composition & method & bulk modulus [GPa] \\
\hline
Sb (trigonal, Reuss value from single-crystal elastic constants, 295 K) & experiment & 40.4 \\
KF (298 K) & experiment & 30.7 \\